Reported measurements

Measurements on Cu(NH3)6Cl2 (equatorial, for Cu-N) yield a bond length of 2.07 Å.
Measurements on Ca2FeAlO5 (brownmillerite, average over seven oxygen neighbours, for Ca-O) yield a bond length of 2.461 Å.
Measurements on CaZn2As2 (P-3m1, CaAl2Si2 type, for Ca-As) yield a bond length of 3.01 Å.
By experiment, one obtains for Mg(PO2Cl2)2(POCl3)2 (P-1, P(1)-O(1), POCl3 group, for P-O) a bond length of 1.41 Å.
By experiment, one obtains for NaCa2Al4(CO3)4(OH)8Cl (P4/nmm, tunisite, shorter of two C-O distances, for C-O) a bond length of 1.269 Å.
Measurements on (N2S2SeCl)(AlCl4) (P21/c, for Se-Cl) yield a bond length of 2.191 Å.
Measurements on K8Nb7P7O39 (P-1, shortest at Nb2 site, average structure of modulated phase, for Nb-O, 293 K) yield a bond length of 1.728 Å.
By experiment, one obtains for SiO2 (P3121, α-quartz, longer of two Si-O bonds, for Si-O) a bond length of 1.617 Å.
Measurements on Na2HAsO4(H2O)7 (As to non-hydroxyl O, for As-O) yield a bond length of 1.662 Å.
By experiment, one obtains for NiAs2 (Pnnm, marcasite, for As-As) a bond length of 2.45 Å.
Measurements on CuCl (for Cu-Cl) yield a bond length of 2.34 Å.
Measurements on KMnF3 (Pnma, orthorhombic, distorted perovskite, Mn-F(1) in distorted octahedron, for Mn-F, 65 K) yield a bond length of 2.09 Å.
By experiment, one obtains for K2AgF4 (Cmce, α, layered perovskite, apical F, Cmca model, for Ag-F, 200 K) a bond length of 2.08 Å.
Measurements on MgH2(UO2)2(SiO4)2(H2O)6 (sklodowskite, shortest bond, in uranyl group, for U-O) yield a bond length of 1.7 Å.
By experiment, one obtains for Tl2Mo6Se6 (P63/m, Tl2Mo6Se6 type, shortest of the cation-chalcogen distances, for Tl-Se) a bond length of 3.4 Å.
Measurements on Fe2TiO5 (Cmcm, pseudobrookite, four shorter bonds of distorted octahedron, for Fe-O) yield a bond length of 1.9 Å.